Task: give the experimental result for KNbO3 (film, d31, film on MgO, possibly multidomain).
Answer: second-harmonic coefficient 5.1 pm/V

Task: give the experimental result for CdS (at 1313 nm, d33).
Answer: second-harmonic coefficient 17 pm/V

Q: What second-harmonic coefficient has been measured for KH2PO4 (d36 (= d14 = d25))?
A: 0.5 pm/V.

Q: What second-harmonic coefficient has been measured for LiTaO3 (d22)?
A: 2.1 pm/V.

Task: give the experimental result for LiGaTe2 (I-42d, at 4500 nm, chalcopyrite, d36).
Answer: second-harmonic coefficient 43 pm/V

Task: give the experimental result for BaB2O4 (R3c, β, d22, sign undetermined).
Answer: second-harmonic coefficient 2.3 pm/V

Q: What second-harmonic coefficient has been measured for CsTiOAsO4 (at 1064 nm, d32, absolute value)?
A: 3.4 pm/V.

Task: give the experimental result for LiNbO3 (3m, d22, congruent (Li/Nb 0.946), fundamental 1064 nm where available).
Answer: second-harmonic coefficient 2.3 pm/V

Q: What second-harmonic coefficient has been measured for CuCl (F-43m, at 946 nm, zincblende, d14)?
A: -6 pm/V.

Q: What second-harmonic coefficient has been measured for NH4H2PO4 (at 1060 nm, d36)?
A: 0.55 pm/V.

Q: What second-harmonic coefficient has been measured for KB5O8(H2O)4 (d31)?
A: 0.046 pm/V.